As measured, Si (from refractive index extrapolated to long wavelength) is found to have an electronic permittivity of 11.8.

ZnIn2S4 (uniaxial (non-spinel) modification, in the basal plane, 300 K) was studied experimentally, and its electronic permittivity equals 6.